SeO2 (in a sealed tube) | experimental | melting point 340 °C
K3ZrF7 (congruent) | experimental | melting point 910 °C
Mg | experimental | melting point 651 °C
BeAl2O4 (alexandrite (chrysoberyl), Cr-doped) | experimental | melting point 1870 °C